composition & method & longitudinal speed of sound [m/s] \\
\hline
Y (P63/mmc, α) & experiment & 4280 \\
InAs0.91Sb0.09 (F-43m, zinc-blende, from longitudinal threshold on (100) surface, along [001], 298 K) & experiment & 3480 \\
Be (P63/mmc, hcp, 293 K) & experiment & 12700 \\
Al2O3 (along c) & experiment & 11200 \\
B4C (ceramic) & experiment & 14000 \\
Cu (annealed, 298 K) & experiment & 4760 \\
SiC (ceramic, direct sintered, density 3.147 g/cm3) & experiment & 12000 \\
Zn4Si2O7(OH)2(H2O) (hemimorphite, near b-c plane; along = direction cosines, along [0.004,-1.000,0.003], 298 K) & experiment & 6450 \\
Ni (quasi-longitudinal, bicrystal grain 2, parallel to the interface) & experiment & 5690 \\